Reported measurements

Measurements on CuCl2 (tolbachite) yield a density of 3.4 g/cm³.
By experiment, one obtains for Ta (polycrystal, machined from rod, 99.78% Ta) a density of 16.66 g/cm³.
Measurements on CuAl6(PO4)4(OH)8(H2O)4 (turquoise) yield a density of 2.7 g/cm³.
By experiment, one obtains for BaZnFe17O27 (P63/mmc, W-type hexaferrite, X-ray density) a density of 5.34 g/cm³.